Values from experiment

Researchers measured W (1473 K) and found that its Young's modulus is 347.4 GPa.

Researchers measured VC (ceramic, self-bonded sintered compact, 298 K) and found that its Young's modulus is 434 GPa.

Researchers measured WC (hexagonal) and found that its Young's modulus is 700 GPa.

Researchers measured W (polycrystal, sintered bar) and found that its Young's modulus is 345 GPa.